| composition | bond length [Å], measured |
|---|---|
| InAs (F-43m, zincblende, for In-As) | 2.6 |
| SrH2 (slightly distorted hcp, for Sr-H) | 2.5 |
| KBaFe2(PO4)3 (P213, powder, langbeinite type, Fe(1)-O(2), for Fe-O, 4.2 K) | 2 |
| BaSe (Fm-3m, NaCl type (B1), for Ba-Se) | 3.3 |
| Cu2P2O7 (C2/m, β, thortveitite type, mean over six-coordinated metal site, for Cu-O, 373 K) | 2.2 |
| K2FeF5 (Pna21, orthorhombic, Pn2_1a, mean, terminal F, for Fe-F) | 1.9 |
| Sr3(P3O9)2(H2O)7 (Pnma, mean over 7-coordinate Sr site, for Sr-O) | 2.6 |
| TaSe3 (shortest Se-Se distance, in isosceles-like chains, for Se-Se) | 2.6 |